Values from experiment

composition, source, diffusion prefactor D0 [cm²/s]
Si (for Bi), experimental, 1030
"Fe (Im-3m, α (bcc), dilute, alpha and delta ranges, 850-875 and 1410-1458 C, for P, 1123 to 1731 K)", experimental, 2.9
Pb (for Pb), experimental, 1.4
"SiO2 (amorphous, film, thermal oxide, Cu ions, field 1.0 MV/cm, for Cu)", experimental, 0.00222
"Ag2HgI4 (polycrystal, α, for Hg, 323 to 433 K)", experimental, 0.005
"Tl (alpha, for Au, along c, 380 to 490 K)", experimental, 2e-05
"Mg2SiO4 (olivine, O1 site, for O, 1423 to 1873 K)", experimental, 0.0001
"Fe (δ, for S, 1673 to 1733 K)", experimental, 1.4
"Si (effective diffusivity of interstitial Au, dislocated crystals, for Au, 1232 to 1563 K)", experimental, 0.46
Zn (for Zn), experimental, 0.13
"NiO (bulk (lattice) diffusion, for O)", experimental, 50
"KCl (pure crystal, self-diffusion, for K)", experimental, 0.04
"NiCr2O4 (polycrystal, for Ni, 1133 to 1550 K)", experimental, 0.0015
"Fe0.5463Ni0.4537 (polycrystal, for Cr, 1298 to 1548 K)", experimental, 2.14
"AgCl (for Mn, 349 to 593 K)", experimental, 1.8e-05
"Ge (trace concentration, for Li)", experimental, 0.0013
"Fe (Fm-3m, γ (fcc), limit of zero Mn content, for Mn)", experimental, 0.48
"W (for C, 2073 to 2873 K)", experimental, 0.00922
"Ag (dilute, for O, 685 to 1135 K)", experimental, 0.027
"Fe0.94Ti0.06 (polycrystal, for Fe, 1273 to 1673 K)", experimental, 0.4
"LiH (deuteride ion, one-dimensional semi-infinite model, for D, 672 to 823 K)", experimental, 0.00401
"Fe (δ, for S)", experimental, 4.56
"CdS (for Ag, 570 to 770 K)", experimental, 0.24
Ag2S (for S), experimental, 0.237
"Si (intrinsic, via acceptor (negatively charged) point defects, for As)", experimental, 22.9
"Mo (for H, 848 to 1253 K)", experimental, 0.059
"Si (intrinsic, neutral-vacancy component, for B)", experimental, 0.091
"BeO (for O, 1833 to 2003 K)", experimental, 3e-05
"Fe (fcc, for Mn)", experimental, 0.4
"Sn (for Ag, along c, 408 to 498 K)", experimental, 0.0071
"SiO2 (amorphous, film, B oxide vapour source, B about 6e18 cm-3, for B)", experimental, 0.000123
Al2O3 (for O), experimental, 1900